Q: What linear thermal expansion coefficient has been measured for Al2O3 (in the basal plane, 273 to 1100 K)?
A: 7.67 10⁻⁶/K.

Task: give the experimental result for AlN (P63mc, powder, wurtzite, along a).
Answer: linear thermal expansion coefficient 2.9 10⁻⁶/K

Task: give the experimental result for Mo (1073 K).
Answer: linear thermal expansion coefficient 6 10⁻⁶/K

Task: give the experimental result for ZrB2 (293 to 1773 K).
Answer: linear thermal expansion coefficient 6.98 10⁻⁶/K

Task: give the experimental result for BaAl2Si2O8 (celsian, approximate).
Answer: linear thermal expansion coefficient 2.5 10⁻⁶/K

Task: give the experimental result for ZrB2 (P6/mmm, AlB2 type, 298 to 1273 K).
Answer: linear thermal expansion coefficient 6.57 10⁻⁶/K

Task: give the experimental result for Al6Si2O13 (mullite, mean value).
Answer: linear thermal expansion coefficient 5.3 10⁻⁶/K

Q: What linear thermal expansion coefficient has been measured for Sr0.7Ce0.3MnO3?
A: 10.1 10⁻⁶/K.

Task: give the experimental result for Al2SiO5 (P-1, kyanite, 298 to 873 K).
Answer: linear thermal expansion coefficient 9.2 10⁻⁶/K

Task: give the experimental result for MgAl2O4 (Fd-3m, spinel).
Answer: linear thermal expansion coefficient 7.5 10⁻⁶/K

Task: give the experimental result for AgGaSe2 (tetragonal, along c).
Answer: linear thermal expansion coefficient -15 10⁻⁶/K

Q: What linear thermal expansion coefficient has been measured for Al2SiO5 (andalusite, natural sample, along a, 298 to 1273 K)?
A: 13.1 10⁻⁶/K.

Q: What linear thermal expansion coefficient has been measured for Sc (P63/mmc, α, hexagonal close-packed, along c, 300 K)?
A: 15.1 10⁻⁶/K.

Task: give the experimental result for SiC (ceramic, hot-pressed with BeO addition, density 3.2 g/cm3, 298 to 673 K).
Answer: linear thermal expansion coefficient 3.7 10⁻⁶/K

Q: What linear thermal expansion coefficient has been measured for Al2O3 (sapphire, substrate)?
A: 7 10⁻⁶/K.

Task: give the experimental result for Al6Si2O13 (mullite, along b, 573 to 1273 K).
Answer: linear thermal expansion coefficient 7 10⁻⁶/K